compound & method & Vickers hardness [GPa] \\
\hline
Ta2B (tetragonal) & experiment & 24 \\
MoS2 ((001) face, hexagonal, basal plane) & experiment & 0.3 \\
Mo (polycrystal, 1 mm cold-rolled sheet after annealing at 1300-1700 C, 298 K) & experiment & 1.6 \\
Pd & experiment & 0.46 \\
LaB6 (polycrystal, load 0.49 N) & experiment & 25 \\
Th (fcc) & experiment & 0.35 \\
SiC (ceramic, 1.65 wt% Al additive, hot pressed 2000 C, mixed polytypes) & experiment & 24 \\
SiC0.59N0.94 (amorphous, polymer-derived, 293 K) & experiment & 13 \\
Ce0.06Zr0.94O2 (P42/nmc, ceramic, tetragonal, sintered at 1125 C for 3 h, fine-grained) & experiment & 9.1 \\
MoSi2 (ceramic, tetragonal, hot pressed and HIPed, 98.9% dense, 98 N load, 43 um grains) & experiment & 9.4 \\
SiO2 (amorphous, fused silica) & experiment & 5.4 \\
MoSi2 (I4/mmm, polycrystal, C11b, hot-pressed at 1500 C, grain size 13.5 um) & experiment & 9.7 \\
HfC0.98 (Fm-3m, B1 (NaCl), prepared by arc melting, 300 K) & experiment & 25 \\
Al6Si2O13 (ceramic, mullite, grain-growth annealed (M-80), load 0.98 N) & experiment & 12 \\
YReB4 (Pbam, load 0.49 N, 298 K) & experiment & 34 \\
GaAs (F-43m, zincblende) & experiment & 5.8 \\
W (Im-3m, (001) face, bcc, Meyer hardness, 1.08 HV) & experiment & 4.3 \\
Al70Ni15Co15 (decagonal quasicrystal, labelled (b), meaning not explained, 298 K) & experiment & 9 \\
MgAl2O4 (100 gm load, approximate average over grain sizes, 298 K) & experiment & 17 \\
Si3N4 (ceramic, spark plasma sintered at 1500 °C) & experiment & 20 \\
Ag (annealed) & experiment & 0.25 \\
TiN (ceramic, 94% dense, grain size 2.5 um) & experiment & 12 \\
KCl ((100) face, quasi-static loading) & experiment & 0.091 \\
Y2O3 (ceramic, 298 K) & experiment & 7.2 \\